Reported measurements

CuBiS2 (at 590 nm, emplectite, lower value of bireflectant pair, read from dispersion curve) by measurement -> reflectance 36 %
Fe (at 546 nm, native iron, cubic) by measurement -> reflectance 58.1 %
Ni (film, at 400 nm, freshly evaporated) by measurement -> reflectance 55 %
Bi2Te3 (R-3m, at 580 nm, tellurobismuthite, R1 of bireflectance pair, polished section) by measurement -> reflectance 60.3 %
Au (visible light) by measurement -> reflectance 74 %
Cu (at 10000 nm, polished surface) by measurement -> reflectance 98 %
Te (at 1060 nm, listed for 0.9-1.1 um band) by measurement -> reflectance 49.5 %
C (at 600 nm, graphite) by measurement -> reflectance 24 %